Laboratory data

[measured] BeO (hexagonal, 293 K): Young's modulus = 386 GPa
[measured] Ce (Fm-3m, fcc): Young's modulus = 31 GPa
[measured] B4C (ceramic, sintered and HIPed, porosity below 0.5%, 22.5 mass% C (slight carbon excess)): Young's modulus = 433 GPa
[measured] Al2O3 (ceramic, 99% Al2O3, density 3.8 g/cm3): Young's modulus = 336 GPa
[measured] C (amorphous, film, amorphous carbon (a-C), cathodic arc film, 100 nm thick on Si, 0.2 mN peak load, 298 K): Young's modulus = 280 GPa
[measured] Cu (polycrystal, hard-drawn): Young's modulus = 123 GPa
[measured] Nb3Sn (Pm-3n, polycrystal, A15, doped with 4 at.% Ta, 300 K): Young's modulus = 119 GPa
[measured] Fe0.752Al0.248 (polycrystal, in 1500 Oe field, near magnetic saturation, 298 K): Young's modulus = 130 GPa
[measured] SiC (ceramic, pressureless sintered, > 98% SiC): Young's modulus = 400 GPa
[measured] BaTiO3 (ceramic, type B commercial ceramic, approximate): Young's modulus = 118 GPa
[measured] Ni: Young's modulus = 211 GPa
[measured] Na0.82Cd0.18NbO3.09 (ceramic, poled ceramic, 298 K): Young's modulus = 93 GPa
[measured] Fe (Im-3m, α, bcc, along [110]): Young's modulus = 222 GPa
[measured] Al2O3 (ceramic, 99% alumina, density 3.7 g/cm3): Young's modulus = 380 GPa
[measured] B (filament): Young's modulus = 410 GPa
[measured] BN (ceramic, hexagonal, hot-pressed, parallel to pressing direction): Young's modulus = 84 GPa
[measured] Al2O3 (ceramic, corundum): Young's modulus = 382 GPa
[measured] WC (hexagonal): Young's modulus = 700 GPa
[measured] As0.3Se0.7 (amorphous): Young's modulus = 15 GPa
[measured] Si3N4 (ceramic, commercial dense grade N600, 293 K): Young's modulus = 285 GPa
[measured] Cr (fibre or wire): Young's modulus = 290 GPa
[measured] Cu (polycrystal, 293 K): Young's modulus = 130 GPa
[measured] ZrO2 (cubic): Young's modulus = 210 GPa
[measured] Ru (P63/mmc, hcp): Young's modulus = 432 GPa
[measured] Cu (polycrystal, copper wire): Young's modulus = 117 GPa
[measured] C (Fd-3m, diamond): Young's modulus = 1140 GPa
[measured] Cr (bcc, 293 K): Young's modulus = 290 GPa
[measured] U0.8Pu0.2O2 (ceramic, 95% dense, 298 K): Young's modulus = 226 GPa
[measured] Al2O3 (1273 K): Young's modulus = 350 GPa
[measured] SiC (polycrystal, CVD material): Young's modulus = 466 GPa
[measured] TiB2 (hexagonal): Young's modulus = 500 GPa
[measured] Nb2O5 (film, sputtered, 840 nm thick): Young's modulus = 85 GPa